Measured properties

When H2O (ice I, bulk measurement, 273.15 K) is measured, the density is 0.91671 g/cm³.
Researchers measured KAlSi3O8 (potassium feldspar (orthoclase), specific gravity of mineral) and found that its density is 2.6 g/cm³.